NdS (cubic, column does not distinguish melting from decomposition) | measured | melting point 2411 K
TaCl5 | measured | melting point 489.7 K
ZrC (Fm-3m, rock-salt) | measured | melting point 3810 K
(ZrO2)0.92(Y2O3)0.08 (cubic) | measured | melting point 2853 K